[experimental] YbVO3 (for Yb, 15 K): hyperfine field = 648 kOe
[experimental] Co (fcc, for Co, 0 K): hyperfine field = 215 kOe
[experimental] Fe5Si3 (Fe(I) site, for Fe, 85 K): hyperfine field = 230 kOe
[experimental] FeOOH (goethite (α), macrocrystalline, for Fe, 77 K): hyperfine field = 504 kOe
[experimental] CrI3 (nuclei in domains, for Cr, 2 K): hyperfine field = 205 kOe
[experimental] NiFe2O4 (Fd-3m, spinel, A (tetrahedral) site, for Fe): hyperfine field = 506 kOe
[experimental] Yb3Fe5O12 (garnet, octahedral site, for Fe, 303 K): hyperfine field = 483 kOe
[experimental] Fe2O3 (film, hematite, laser-treated steel surface A1, for Fe, 298 K): hyperfine field = 515 kOe